Laboratory data

Experiments find that Sn has a Seebeck coefficient of -1.2 μV/K. Experiments find that Y (along c, 273 K) has a Seebeck coefficient of -0.5 μV/K. Experiment gives Pu (α, approximate) a Seebeck coefficient of 14 μV/K. Experiment gives Zr (polycrystal, 800 K) a Seebeck coefficient of -6 μV/K. Experiments find that YGe2 has a Seebeck coefficient of 0.8 μV/K. Experiments find that TiN has a Seebeck coefficient of -7.78 μV/K. Experiments find that YB6 has a Seebeck coefficient of -0.5 μV/K. Experiments find that Ir (573 K) has a Seebeck coefficient of -0.3 μV/K. Experiments find that Cu0.83Pd0.17 (disordered, 298 K) has a Seebeck coefficient of 1 μV/K. Experiments find that Co2MnAl (300 K) has a Seebeck coefficient of -4 μV/K. Experiments find that Pt (absolute, 500 K) has a Seebeck coefficient of -9.69 μV/K. Experiment gives Co2TiSn (300 K) a Seebeck coefficient of -34 μV/K.